Measured properties

K2Cu(Cu3O)2(PO4)4 (triclinic shchurovskyite-type archetype) | lab-measured | unit cell a = 5.78 Å, b = 8.26 Å, c = 8.37 Å
Mg2Dy (P63/mmc, MgZn2 type) | lab-measured | unit cell a = 6.03 Å, c = 9.78 Å